{"formula": "ZrSiO4 (I41/amd, at 589.3 nm, zircon, 293 K)", "source": "lab-measured", "refractive index": 1.9}
{"formula": "Co(NH3)5Cl3 (middle principal value)", "source": "lab-measured", "refractive index": 1.7}
{"formula": "CaFe3O(Si2O7)(OH) (at 589 nm, ilvaite, natural mineral, reported values vary, least principal value)", "source": "lab-measured", "refractive index": 1.8}
{"formula": "CaSiO3 (P21/c, at 589 nm, wollastonite-2M (parawollastonite), natural near-ideal sample, least principal value)", "source": "lab-measured", "refractive index": 1.6}